| composition | refractive index, experimental |
|---|---|
| ZrSiO4 (zircon, along c) | 2.015 |
| K2S2O6 (at 656 nm, in the basal plane) | 1.4532 |
| Y3Al5O12 (doped with 1 at.% Nd, 298 K) | 1.82 |
| BaCO3 (at 589 nm, witherite, middle principal value) | 1.676 |
| ZnS (polycrystal, at 10000 nm, CVD, multispectral grade) | 2.2008 |
| As2S3 (P21/c, at 589 nm, orpiment, middle principal value) | 2.81 |
| SiO2 (at 450 nm, quartz, in the basal plane) | 1.552 |
| MgF2 (polycrystal, at 4250 nm, hot-pressed) | 1.3492 |
| TiO2 (amorphous, film, at 550 nm) | 1.9 |
| BaCl2(H2O)2 (monoclinic, red light, middle principal value) | 1.64 |
| InSb (at 1550 nm, 298 K) | 4.08 |
| Al (film, at 450 nm, evaporated) | 0.51 |
| LiNbO3 (at 1060 nm, in the basal plane) | 2.225 |
| InSb (at 7500 nm) | 4.18 |
| AgK(CN)2 (at 589 nm, along c, 298 K) | 1.63 |
| Ca2Cu(B(OH)4)2(OH)4 (P-1, at 589 nm, henmilite, least principal value) | 1.585 |
| AgGaS2 (long-wavelength electronic limit n_inf, extrapolated, in the basal plane) | 2.408 |
| Al2SiO5 (at 589 nm, andalusite, mean of principal indices) | 1.639 |
| SrCr2O7(H2O)3 (at 589 nm, middle principal value, 298 K) | 1.7174 |
| LiNbO3 (at 1600 nm, grown from stoichiometric melt, Li/Nb = 1.000, in the basal plane, 293 K) | 2.2113 |
| CuInS2 (I-42d, at 900 nm, roquesite, along c) | 2.7713 |
| Al2SiO5 (at 589 nm, andalusite, mean over polarisations) | 1.64 |
| Si3N4 (amorphous, photonic waveguide material) | 2 |
| CaB2(SiO4)2 (at 589 nm, least principal value) | 1.63 |
| MgCrO4(H2O)7 (at 656.3 nm, orthorhombic, middle principal value) | 1.5415 |
| LiNbO3 (at 589 nm, trigonal, along c) | 2.2 |
| Be3Al2Si6O18 (at 589 nm, beryl, red beryl (bixbite) variety, approximate, along c) | 1.585 |
| Ni (at 390 nm, 298 K) | 1.61 |
| NaHSO3 (at 589 nm, 298 K) | 1.526 |
| MgSnCl6(H2O)6 (at 589 nm, greatest principal value) | 1.597 |
| Si (amorphous, at 826.6 nm, sensitive to preparation and hydrogen content) | 3.9 |
| CaCuAlSi2O6(OH)3 (at 589 nm, papagoite, middle principal value) | 1.641 |